By experiment, one obtains for LiCl a melting point of 602 °C. Measurements on TiO2 yield a melting point of 1843 °C.